Measured properties

F2 (solid) | experimental | melting point 54 K
Th(NO3)4(H2O)6 (incongruent) | experimental | melting point 384 K
SnBr4 (crystal II) | experimental | melting point 303 K
S (S6·S10) | experimental | melting point 365 K
H2 (solid, pure parahydrogen) | experimental | melting point 14 K
Fe2SiO4 (fayalite, incongruent) | experimental | melting point 1490 K
Mn5Si3 (hexagonal) | experimental | melting point 1570 K
CsN3 | experimental | melting point 599 K
Tc | experimental | melting point 2430 K
MgSO4 | experimental | melting point 1400 K
Ni | experimental | melting point 1720 K
PbS (Fm-3m, rock salt) | experimental | melting point 1380 K
SeBr4 | experimental | melting point 396 K
Fe | experimental | melting point 1800 K
Sm (cI) | experimental | melting point 1340 K
Sb2Te3 (rhombohedral) | experimental | melting point 894 K
Ce | experimental | melting point 1070 K
Ne (solid) | experimental | melting point 24 K
CaLa2S4 | experimental | melting point 2080 K
LaAl2 | experimental | melting point 1700 K
Ga (α) | experimental | melting point 303 K
Al3Yb (incongruent (peritectic, to liquid + Al2Yb)) | experimental | melting point 1250 K
O2 (solid) | experimental | melting point 54 K
FeBr2 (from high-temperature crystal II) | experimental | melting point 964 K